formula & method & Néel temperature [K] \\
\hline
Cr3S4 (C2/m) & experiment & 280 \\
DyP (Fm-3m, NaCl type) & experiment & 8 \\
Ca3CoMnO6 & experiment & 13 \\
MnWO4 & experiment & 14.4 \\